{"formula": "SiC0.33O1.33 (amorphous, polymer-derived, pyrolysed at 1200 C, under 1 wt% free carbon)", "source": "experimental", "Vickers hardness [GPa]": 8.4}
{"formula": "BN (cubic)", "source": "experimental", "Vickers hardness [GPa]": 40}
{"formula": "C (Fd-3m, diamond, nominal value)", "source": "experimental", "Vickers hardness [GPa]": 100}
{"formula": "CaCO3 (R-3c, calcite)", "source": "experimental", "Vickers hardness [GPa]": 1.72}
{"formula": "Ir45Nb55 (amorphous)", "source": "experimental", "Vickers hardness [GPa]": 9.7}
{"formula": "BN (F-43m, cubic)", "source": "experimental", "Vickers hardness [GPa]": 62}
{"formula": "TiN (ceramic, load 5 N, nanocrystalline, sintered 1200 C at 4 GPa, 1-3% porosity, 293 K)", "source": "experimental", "Vickers hardness [GPa]": 14.5}
{"formula": "ZnS (polycrystal, minimum versus grain size, 20-30 um grains, 1-10 kg load, 298 K)", "source": "experimental", "Vickers hardness [GPa]": 1.4}
{"formula": "TaC (ceramic, micro-hardness)", "source": "experimental", "Vickers hardness [GPa]": 17}
{"formula": "Si3N4", "source": "experimental", "Vickers hardness [GPa]": 15}
{"formula": "GaAs ((100) face, p-type, Zn-doped, load 0.05 N)", "source": "experimental", "Vickers hardness [GPa]": 5.61}
{"formula": "Al2O3 (100 gm load, approximate average over grain sizes, 298 K)", "source": "experimental", "Vickers hardness [GPa]": 23}
{"formula": "OsB2 (asymptotic (high-load) hardness)", "source": "experimental", "Vickers hardness [GPa]": 16.8}
{"formula": "Ti2AlC (MAX phase)", "source": "experimental", "Vickers hardness [GPa]": 4.5}
{"formula": "Ca", "source": "experimental", "Vickers hardness [GPa]": 0.13}
{"formula": "MgO (Fm-3m, (111) face, rock-salt)", "source": "experimental", "Vickers hardness [GPa]": 9.6}
{"formula": "BP", "source": "experimental", "Vickers hardness [GPa]": 33}
{"formula": "BN (polycrystal, cubic, grain size about 40 nm, maximum of grain-size series)", "source": "experimental", "Vickers hardness [GPa]": 59}
{"formula": "YBa2Cu3O7", "source": "experimental", "Vickers hardness [GPa]": 6}
{"formula": "Al6Si2O13 (ceramic, mullite, 1273 K)", "source": "experimental", "Vickers hardness [GPa]": 10}
{"formula": "(ZrO2)0.97(Y2O3)0.03 (ceramic, tetragonal, 99.6% dense, grain size 0.87 um, traces of cubic phase)", "source": "experimental", "Vickers hardness [GPa]": 11.5}
{"formula": "SiC (ceramic, typical engineering ceramic)", "source": "experimental", "Vickers hardness [GPa]": 25}
{"formula": "Cu9Al4 (γ, load-independent hardness, corrected for indentation size effect)", "source": "experimental", "Vickers hardness [GPa]": 5.2}
{"formula": "Be (hexagonal)", "source": "experimental", "Vickers hardness [GPa]": 1.67}